Values from experiment

Experiments find that TiO2 (P42/mnm, rutile, 313 K) has a volume thermal expansion coefficient of 23.47 10⁻⁶/K.
Experiment gives Cu2Se (P2221, orthorhombic, phase coexisting with AgCuSe in Ag0.4Cu1.6Se crystal, 295 to 373 K) a volume thermal expansion coefficient of 45.477 10⁻⁶/K.
Experiment gives Mg2SiO4 (forsterite, 293 to 673 K) a volume thermal expansion coefficient of 32.6 10⁻⁶/K.
Experiments find that SiO2 (amorphous, fused quartz, 298 K) has a volume thermal expansion coefficient of 1.2 10⁻⁶/K.
Experiments find that SnO2 (P42/mnm, cassiterite, 313 K) has a volume thermal expansion coefficient of 10.34 10⁻⁶/K.
Experiment gives HgI2 (mean over range, 403 to 411 K) a volume thermal expansion coefficient of 235 10⁻⁶/K.
Experiment gives Si (1400 K) a volume thermal expansion coefficient of 13.2 10⁻⁶/K.
Experiments find that Cd (298 K) has a volume thermal expansion coefficient of 89.4 10⁻⁶/K.
Experiment gives KIO3 (79 to 195 K) a volume thermal expansion coefficient of 90 10⁻⁶/K.
Experiment gives SbBr3 (mean over range, 78 to 194 K) a volume thermal expansion coefficient of 210 10⁻⁶/K.
Experiment gives Cu (Fm-3m, fcc) a volume thermal expansion coefficient of 49.5 10⁻⁶/K.
Experiments find that Sn has a volume thermal expansion coefficient of 64 10⁻⁶/K.
Experiment gives NaI (mean over a range from 273 K) a volume thermal expansion coefficient of 135 10⁻⁶/K.
Experiments find that AlCl3 (293 to 423 K) has a volume thermal expansion coefficient of 60 10⁻⁶/K.
Experiment gives CsCl (303 to 348 K) a volume thermal expansion coefficient of 149 10⁻⁶/K.
Experiment gives AlBr3 (81 to 195 K) a volume thermal expansion coefficient of 150 10⁻⁶/K.